## BaFeO2F (perovskite, approximate)
Experimental results
Néel temperature: 645 K

## LaFe11.375Al1.625 (Fm-3c, NaZn13 type, becomes ferromagnetic below 140 K)
Experimental results
Néel temperature: 181 K

## SrCrO3 (P4/mmm, tetragonal perovskite, approximate; minority tetragonal phase)
Experimental results
Néel temperature: 40 K

## CuCl2(H2O)2 (Pmna)
Experimental results
Néel temperature: 4.3 K

## ErRh2Si2
Experimental results
Néel temperature: 12.8 K

## CeSb (Fm-3m, NaCl type)
Experimental results
Néel temperature: 16.2 K

## Fe0.49Rh0.51 (fcc, approximate, nearly equiatomic)
Experimental results
Néel temperature: 90 K

## HoNi2Si2
Experimental results
Néel temperature: 4.3 K

## Yb0.5Nd0.5FeO3
Experimental results
Néel temperature: 670 K

## Cr (bcc)
Experimental results
Néel temperature: 312 K

## Mg0.8Fe0.2O (Fm-3m, rock salt)
Experimental results
Néel temperature: 25 K

## Fe (Fm-3m, fcc)
Experimental results
Néel temperature: 80 K

## Cr0.75V0.25B2
Experimental results
Néel temperature: 10 K

## Cu2MnSb
Experimental results
Néel temperature: 38 K

## CeAl (in 2.2 kOe field)
Experimental results
Néel temperature: 10 K

## CePt3Si
Experimental results
Néel temperature: 2.3 K